Measured properties

## Na2S(H2O)4.5 (291 K)
Experimental results
formation enthalpy: -417.54 kcal/mol

## SrMoO3 (298 K)
Experimental results
formation enthalpy: -306 kcal/mol

## Co3C (298 K)
Experimental results
formation enthalpy: 4 kcal/mol

## Hg2SO4 (298 K)
Experimental results
formation enthalpy: -175 kcal/mol

## Mg2Al4Si5O18 (cordierite, 298 K)
Experimental results
formation enthalpy: -2177 kcal/mol

## KAlSi3O8 (sanidine)
Experimental results
formation enthalpy: -945.2 kcal/mol

## LiF (293 K)
Experimental results
formation enthalpy: -145.5 kcal/mol

## AgI
Experimental results
formation enthalpy: -15.34 kcal/mol

## FeSe1.14 (298 K)
Experimental results
formation enthalpy: -15.8 kcal/mol

## PtBr3 (298 K)
Experimental results
formation enthalpy: -30.9 kcal/mol

## AuF3 (298 K)
Experimental results
formation enthalpy: -87.3 kcal/mol

## NaOH (298 K)
Experimental results
formation enthalpy: -101 kcal/mol

## MnO
Experimental results
formation enthalpy: -90 kcal/mol

## NiS0.84 (298 K)
Experimental results
formation enthalpy: -19.7 kcal/mol

## PuOCl (tetragonal)
Experimental results
formation enthalpy: -223.6 kcal/mol

## PBr5
Experimental results
formation enthalpy: -59.05 kcal/mol

## Na3SbO4
Experimental results
formation enthalpy: -346.4 kcal/mol

## Cd (α)
Experimental results
formation enthalpy: -0.14 kcal/mol

## SnO (298 K)
Experimental results
formation enthalpy: -69.1 kcal/mol

## ReSi (298 K)
Experimental results
formation enthalpy: -11.6 kcal/mol

## CsNO2 (298 K)
Experimental results
formation enthalpy: -85 kcal/mol

## ZnSO4(H2O)6 (298 K)
Experimental results
formation enthalpy: -663.3 kcal/mol

## FeCO3 (298 K)
Experimental results
formation enthalpy: -179.78 kcal/mol

## Na2SeO4 (298 K)
Experimental results
formation enthalpy: -254 kcal/mol

## NpCl4 (ThCl4 type, 298 K)
Experimental results
formation enthalpy: -238 kcal/mol

## Mo2C (hexagonal)
Experimental results
formation enthalpy: -11 kcal/mol

## BeF2 (β-cristobalite type, 298 K)
Experimental results
formation enthalpy: -242 kcal/mol

## CaCl2
Experimental results
formation enthalpy: -183.89 kcal/mol

## KNO2
Experimental results
formation enthalpy: -87.66 kcal/mol

## FeCO3 (siderite, 298 K)
Experimental results
formation enthalpy: -178.7 kcal/mol

## MgFe2O4 (298 K)
Experimental results
formation enthalpy: -349.9 kcal/mol

## UO3 (298 K)
Experimental results
formation enthalpy: -291 kcal/mol